Measurements on SnO2 (288 to 298 K) yield a density of 7 g/cm³.